| composition | density [g/cm³], measured |
|---|---|
| U2N3 (cubic) | 11.24 |
| NiS2 (Pa-3, vaesite, S-saturated phase) | 4.45 |